Values from experiment

compound, source, unit cell
"Ca3Cu2O4Cl2 (I4/mmm, powder)", measured, a = 3.86 Å
"KAlSi3O8 (microcline, 298 K)", measured, "a = 8.59 Å, b = 12.97 Å, c = 7.22 Å"
Gd1.32Pb1.68Ge1.67Se7 (hexagonal), measured, "a = 10.43 Å, c = 6.64 Å"
PH4Br (tetragonal), measured, "a = 6.04 Å, c = 4.38 Å"
TiSi2 (C49), measured, "a = 3.6 Å, b = 13.76 Å, c = 3.6 Å"
(Cs6Cl)2Cs5(Ga15Ge9Se48), measured, "a = 14.39 Å, c = 28.01 Å"
Fe4(PO4)3(OH)3(H2O)12 (cacoxenite), measured, c = 10.5 Å
Fe1.32Mo6S8, measured, "a = 9.56 Å, c = 10.27 Å"
"HfGeO4 (I41/a, scheelite)", measured, a = 4.85 Å
Tl2CrF5(H2O) (J1_1 type), measured, a = 8.43 Å
YBa2Cu2.7Ni0.3O6.88 (orthorhombic 1-2-3), measured, "a = 3.83 Å, b = 3.89 Å, c = 11.67 Å"
"CsZnHoTe3 (orthorhombic, 153 K)", measured, "a = 4.38 Å, b = 16.72 Å, c = 11.58 Å"
Co2N (orthorhombic), measured, "a = 2.85 Å, c = 4.61 Å"
"(ZrO2)0.97(Y2O3)0.03 (P42/nmc, tetragonal, fluorite-type non-primitive cell, 298 K)", measured, a = 5.1 Å
TmH0.11 (300 K), measured, "a = 3.55 Å, c = 5.59 Å"
Mn5(PO4)2(OH)4 (gatehouseite), measured, "a = 9.1 Å, c = 18 Å"